{"formula": "Rb2Co(SO4)2(H2O)6 (at 589 nm, least principal value, 298 K)", "source": "measured", "refractive index": 1.4859}
{"formula": "Ca8H2(PO4)6(H2O)5 (at 589 nm, octacalcium phosphate, least principal value)", "source": "measured", "refractive index": 1.576}
{"formula": "Ge (Fd-3m, at 600 nm, diamond, 300 K)", "source": "measured", "refractive index": 5.696}
{"formula": "BaSO4 (Pnma, barite)", "source": "measured", "refractive index": 1.636}
{"formula": "Gd2O3 (at 589 nm, C-type)", "source": "measured", "refractive index": 1.977}
{"formula": "HfO2 (film, visible)", "source": "measured", "refractive index": 2}
{"formula": "MnTiO3 (R-3, at 589 nm, pyrophanite, along c)", "source": "measured", "refractive index": 2.21}
{"formula": "ZnSe (at 8000 nm)", "source": "measured", "refractive index": 2.418}
{"formula": "Mg3Pr2(NO3)12(H2O)24 (at 486.1 nm, hexagonal, along c)", "source": "measured", "refractive index": 1.5277}
{"formula": "YAlO3 (at 370 nm, Ce-doped)", "source": "measured", "refractive index": 1.95}
{"formula": "Na2CO3 (at 589 nm, natrite, greatest principal value)", "source": "measured", "refractive index": 1.543}
{"formula": "Tl2Zn(SO4)2(H2O)6 (at 589 nm, greatest principal value)", "source": "measured", "refractive index": 1.6168}
{"formula": "Cs2Mn(SO4)2(H2O)6 (P21/c, at 589.3 nm, Tutton salt, middle principal value, 298 K)", "source": "measured", "refractive index": 1.4966}
{"formula": "BaCa(CO3)2 (at 589 nm, alstonite, mean value, middle principal value)", "source": "measured", "refractive index": 1.673}
{"formula": "Ca3(B(OH)4)4(OH)2 (at 589 nm, olshanskyite, greatest principal value)", "source": "measured", "refractive index": 1.57}
{"formula": "BeO (long-wavelength electronic limit n_inf, extrapolated, along c)", "source": "measured", "refractive index": 1.724}
{"formula": "ZnS (at 10600 nm, cubic)", "source": "measured", "refractive index": 2.16}
{"formula": "CaFeSi2O6 (C2/c, at 589 nm, hedenbergite, natural crystal from Tunaberg, greatest principal value)", "source": "measured", "refractive index": 1.7506}
{"formula": "NH4H2PO4 (approximate, visible, in the basal plane)", "source": "measured", "refractive index": 1.526}
{"formula": "BaPt(CN)4(H2O)4 (at 589 nm, monoclinic (a), yellow, least principal value)", "source": "measured", "refractive index": 1.6704}
{"formula": "P4O10 (at 589 nm, O-form, orthorhombic, greatest principal value)", "source": "measured", "refractive index": 1.589}
{"formula": "Pb2Mn2Si2O9 (at 589 nm, kentrolite, greatest principal value)", "source": "measured", "refractive index": 2.31}
{"formula": "KFe(SO4)2 (at 589 nm, yavapaiite, greatest principal value)", "source": "measured", "refractive index": 1.698}
{"formula": "Ca5Si6O16(OH)2(H2O)2 (at 589 nm, riversideite, least principal value)", "source": "measured", "refractive index": 1.6}
{"formula": "BaB2O4 (at 1064 nm, β, in the basal plane)", "source": "measured", "refractive index": 1.6551}
{"formula": "Nd0.1Y0.9Al3(BO3)4 (at 656.3 nm, in the basal plane)", "source": "measured", "refractive index": 1.7728}
{"formula": "SrCl2 (Fm-3m, at 589 nm, fluorite, C1)", "source": "measured", "refractive index": 1.65}
{"formula": "ZnCO3 (at 589 nm, smithsonite, greatest principal value)", "source": "measured", "refractive index": 1.849}
{"formula": "SiO2 (quartz, average index)", "source": "measured", "refractive index": 1.55}
{"formula": "ThO2 (film, at 550 nm, substrate at 523 K)", "source": "measured", "refractive index": 1.86}
{"formula": "YAlO3 (Nd-doped, along b)", "source": "measured", "refractive index": 1.911}
{"formula": "KAlSi3O8 (at 589 nm, amazonite (triclinic), least principal value)", "source": "measured", "refractive index": 1.522}